Measured properties

- CaSiO3 (β (wollastonite)): density (experimental) 2.9 g/cm³
- Ba2PbO4 (tetragonal): density (experimental) 7.3 g/cm³
- Hg2Cl2: density (experimental) 7.2 g/cm³
- Hg (solid, 233 K): density (experimental) 14 g/cm³
- Ag0.82La3SnS7 (hexagonal, calculated from lattice parameters, 298 K): density (experimental) 5 g/cm³
- NaCrSi2O6 (C2/c, kosmochlor (pyroxene)): density (experimental) 3.6 g/cm³
- Fe (given as specific gravity): density (experimental) 7.8 g/cm³
- Ni9S8 (C222, godlevskite, calculated from X-ray cell): density (experimental) 5.3 g/cm³
- B10.4C (boron-rich limit of homogeneity range): density (experimental) 2.5 g/cm³
- NaCa4(Al9Si27)O72(H2O)30 (stilbite): density (experimental) 2.2 g/cm³
- Zr(SO4)2 (Pnma, α): density (experimental) 3.7 g/cm³
- Li2ZnGeS4 (α, orthorhombic, calculated from X-ray cell): density (experimental) 2.9 g/cm³
- GeSb4Te7 (trigonal, calculated from lattice parameters): density (experimental) 6.5 g/cm³
- Tl2O3: density (experimental) 10 g/cm³
- Ca2SiO4 (larnite, printed as specific gravity): density (experimental) 3.3 g/cm³
- SrFe12O19 (P63/mmc, magnetoplumbite): density (experimental) 5.1 g/cm³
- Y3Fe5O12 (Ia-3d, garnet): density (experimental) 5.2 g/cm³
- Gd (α, hcp, 293 K): density (experimental) 7.9 g/cm³
- K2Na6Be4Si14O36(H2O)9 (lovdarite, calculated from X-ray cell): density (experimental) 2.3 g/cm³
- Mn2O3: density (experimental) 4.9 g/cm³
- HfC (face-centered cubic, theoretical density from lattice): density (experimental) 13 g/cm³
- CdGd6Si2S14 (hexagonal, calculated from X-ray cell): density (experimental) 5.3 g/cm³
- CuSe (klockmannite (deformed covellite), 298 K): density (experimental) 6.1 g/cm³
- B (tetragonal (192 atoms per cell)): density (experimental) 2.4 g/cm³
- GeO2 (P42/mnm, argutite, from X-ray cell): density (experimental) 6.3 g/cm³
- Co(NH3)4(H2O)2TlCl6 (Pa-3, X-ray density): density (experimental) 2.7 g/cm³
- Ti (near STP): density (experimental) 4.5 g/cm³
- NH4Cl (sal ammoniac, α): density (experimental) 1.5 g/cm³
- Fe0.903S (pyrrhotite, natural crystal, initial density of shock sample): density (experimental) 4.6 g/cm³
- Na2SO4(H2O)10 (P21/c, mirabilite): density (experimental) 1.5 g/cm³
- Sr3TiSi4O12(OH)(H2O)2 (ohmilite): density (experimental) 3.4 g/cm³
- C (diamond, CVD diamond): density (experimental) 3.5 g/cm³